## Tb (enthalpy of formation of gaseous atoms at 298 K, 298 K)
Experimental results
cohesive energy: 93 kcal/mol

## Li (enthalpy of atomization at 298 K, 298 K)
Experimental results
cohesive energy: 38.6 kcal/mol

## Re (hcp)
Experimental results
cohesive energy: 180 kcal/mol

## Mo (enthalpy of atomisation at 298 K, 298.15 K)
Experimental results
cohesive energy: 157.5 kcal/mol

## Zr (298 K)
Experimental results
cohesive energy: 144.5 kcal/mol

## Au (298 K)
Experimental results
cohesive energy: 82 kcal/mol

## Si (atomization energy)
Experimental results
cohesive energy: 108.9 kcal/mol

## Li (enthalpy of sublimation to atoms)
Experimental results
cohesive energy: 37.1 kcal/mol

## Na (enthalpy of atomization at 298.15 K, 298 K)
Experimental results
cohesive energy: 25.8 kcal/mol

## La (heat of vaporization at 0 K)
Experimental results
cohesive energy: 103.1 kcal/mol

## Be (enthalpy of atomisation at 298 K, 298 K)
Experimental results
cohesive energy: 78.3 kcal/mol

## Lu (hcp, heat of sublimation at 25 C, 298 K)
Experimental results
cohesive energy: 102.25 kcal/mol

## Xe (solid)
Experimental results
cohesive energy: 3.8 kcal/mol

## Co (heat of sublimation at melting point)
Experimental results
cohesive energy: 98.7 kcal/mol

## Tm (P63/mmc, hcp, atomization enthalpy at 298 K, 298 K)
Experimental results
cohesive energy: 58 kcal/mol

## Ca (standard enthalpy of atomisation)
Experimental results
cohesive energy: 46 kcal/mol

## Ne (solid, 0 K)
Experimental results
cohesive energy: 0.45 kcal/mol

## Cs (atomisation enthalpy at 300 K, 300 K)
Experimental results
cohesive energy: 19 kcal/mol

## In (heat of sublimation at 25 C, 298 K)
Experimental results
cohesive energy: 58 kcal/mol

## Be (P63/mmc, hcp, heat of atomization at 25 C, 298 K)
Experimental results
cohesive energy: 76.63 kcal/mol

## K (sublimation energy of the metal)
Experimental results
cohesive energy: 21.7 kcal/mol

## Th (Fm-3m, fcc, heat of sublimation)
Experimental results
cohesive energy: 136.6 kcal/mol

## Rb (enthalpy of atomization from standard state, 298 K)
Experimental results
cohesive energy: 20.51 kcal/mol

## Li (heat of sublimation to monatomic gas)
Experimental results
cohesive energy: 39 kcal/mol